- MoSi2: linear thermal expansion coefficient (measured) 8.3 10⁻⁶/K
- Co (ε, hexagonal): linear thermal expansion coefficient (measured) 14 10⁻⁶/K
- Ni (190 K): linear thermal expansion coefficient (measured) 11 10⁻⁶/K
- SiO2 (amorphous, synthetic quartz glass, 298 to 373 K): linear thermal expansion coefficient (measured) 0.52 10⁻⁶/K